Values from experiment

Mg2SnO4 (Fd-3m, spinel, quenched from 900 C) was studied experimentally, and its unit cell equals a = 8.638 Å.

As measured, KClO4 (cubic, H0_5 type, 598 K) is found to have a unit cell of a = 7.51 Å.

EuSi2 (I41/amd, α-ThSi2 type) was studied experimentally, and its unit cell equals a = 4.29 Å, c = 13.66 Å.

K2Cu3(SO4)3O (fedotovite) was studied experimentally, and its unit cell equals a = 19.06 Å, b = 9.47 Å, c = 14.18 Å.

YCo2B2 (I4/mmm, polycrystal, body-centred tetragonal) was studied experimentally, and its unit cell equals a = 3.562 Å, c = 9.346 Å.

As measured, GdFe3 (R-3m, PuNi3 type) is found to have a unit cell of a = 5.165 Å, c = 24.707 Å.

As measured, Y0.15Zr0.85O2 is found to have a unit cell of a = 5.139 Å.

As measured, Ni0.4Co1.6SiO4 (powder, olivine) is found to have a unit cell of a = 4.769 Å, b = 10.27 Å, c = 5.989 Å.

YB4 (P4/mbm, UB4 type) was studied experimentally, and its unit cell equals a = 7.12 Å, c = 4.04 Å.

YH0.22 (775 K) was studied experimentally, and its unit cell equals a = 3.678 Å, c = 5.838 Å.

Cr2N (hexagonal) was studied experimentally, and its unit cell equals a = 4.795 Å, c = 4.469 Å.

As measured, K3Ta3B2O12 (P-62m, 298 K) is found to have a unit cell of a = 8.782 Å, c = 3.899 Å.

As measured, K4CaU3O12 (Im-3m, B-site ordered perovskite) is found to have a unit cell of a = 8.483 Å.

As measured, Li2Cu3.31GeSn12Fe4S32 (cubic, electrochemically lithiated) is found to have a unit cell of a = 10.335 Å.

As measured, ZnI2 (P42/nmc, HgI2 type (C13), tetragonal) is found to have a unit cell of c = 11.8 Å.

As measured, ZrH1.67 (ε (fct)) is found to have a unit cell of a = 4.885 Å, c = 4.582 Å.

Sr9.5Eu0.5(PO4)6(CO3)1.25 (monoclinic A-type carbonate apatite, gamma 119.45 deg) was studied experimentally, and its unit cell equals a = 9.877 Å, b = 19.713 Å, c = 7.223 Å.

NaF (Fm-3m, rocksalt) was studied experimentally, and its unit cell equals a = 4.61 Å.

As measured, CoO (Fm-3m, rock salt) is found to have a unit cell of a = 4.24 Å.

LiAlTiO4 (Fd-3m, spinel) was studied experimentally, and its unit cell equals a = 8.3 Å.

As measured, CaAg2Ge2 (I4/mmm, ThCr2Si2 type) is found to have a unit cell of a = 4.33 Å, c = 10.93 Å.

Mn2Nb (P63/mmc, MgZn2 type (C14)) was studied experimentally, and its unit cell equals a = 4.86 Å, c = 7.96 Å.

As measured, GdCo3Cu2 is found to have a unit cell of a = 5 Å, c = 4.02 Å.

NaYF4 (P-6, hexagonal, low-temperature) was studied experimentally, and its unit cell equals a = 5.967 Å, c = 3.523 Å.

As measured, La (Fm-3m, β, fcc, 598 K) is found to have a unit cell of a = 5.303 Å.

LaAlO3 (perovskite, hexagonal axes) was studied experimentally, and its unit cell equals a = 5.364 Å, c = 13.11 Å.

As measured, La0.8Sr0.2Ga0.9Zr0.1O3 (ceramic, orthorhombic perovskite, oxygen-deficient, O3-delta, 298 K) is found to have a unit cell of a = 7.828 Å, b = 5.524 Å, c = 5.559 Å.

LiCl was studied experimentally, and its unit cell equals a = 5.143 Å.

Pb5Sb8S17 (plagionite) was studied experimentally, and its unit cell equals c = 19.99 Å.

As measured, Pb14.6Sb14.4O0.2S36 (chovanite, monoclinic) is found to have a unit cell of a = 48.189 Å.

Rb0.64Mn(Fe(CN)6)0.88(H2O)1.7 (Fm-3m, powder, high-temperature cubic, 300 K) was studied experimentally, and its unit cell equals a = 10.535 Å.

Ag47Ga38Yb15 (Im-3, 1/1 approximant, Tsai-type) was studied experimentally, and its unit cell equals a = 14.687 Å.